Reported measurements

| composition | formation enthalpy [kJ/mol], experimental |
|---|---|
| VBr2 (hexagonal, 298 K) | -364.4 |
| CrCl2 (298 K) | -395.4 |
| KClO3 (298.15 K) | -389.11 |
| MgCO3(H2O)3 (nesquehonite, 298 K) | -1977.3 |
| Mo2C (orthorhombic, 298 K) | -52.3 |
| Co2Si (298 K) | -114 |
| NaF (298 K) | -574 |
| Ca4Al2(CO3)0.5(OH)13(H2O)2.5 (AFm, 298 K) | -7349.7 |
| BaO | -553.5 |
| MgO (298 K) | -601.1 |
| Ba(H2PO4)2 (298 K) | -3125 |
| FeSO4(H2O)7 (melanterite, 298 K) | -3014.6 |
| HfOs | -93.4 |
| SrTiO3 (298 K) | -1680.7 |
| Co0.84Se (selected value from measurements at several compositions, 298.15 K) | -55.4 |
| MoOCl4 (298 K) | -641.3 |
| NbO (298 K) | -405.8 |
| Sr4Al2O7 (298 K) | -4118.7 |
| Mg2V2O7 (P-1, triclinic, 298 K) | -2835.9 |
| P (red, relative to white phosphorus, 298 K) | -16 |
| Rb2O2 (298 K) | -472 |
| K2PtBr6 (298 K) | -1040 |
| FeSe0.961 | -66.944 |
| AgTlS (298 K) | -73.3 |